{"formula": "Si3N4 (ceramic, β, mean up to the stated temperature)", "source": "measured", "linear thermal expansion coefficient [10⁻⁶/K]": 1.5}